Experiment gives K2S (Fm-3m, fluorite) a density of 1.8 g/cm³.
Experiment gives BaSO4 (blanc fixe pigment) a density of 4.35 g/cm³.
Experiments find that Sr(Sc0.5Os0.5)O3 (perovskite-type) has a density of 6.518 g/cm³.
Experiment gives Bi (specific gravity relative to water) a density of 9.8 g/cm³.
Experiments find that SnSO4 (calculated from X-ray cell) has a density of 4.185 g/cm³.
Experiment gives Mg1.25Mn0.75ZnSiO4(OH)2 (Cmce, gerstmannite) a density of 3.68 g/cm³.
Experiments find that B2H6 (solid, 90 K) has a density of 0.577 g/cm³.
Experiments find that Sb (gray, 298 K) has a density of 6.68 g/cm³.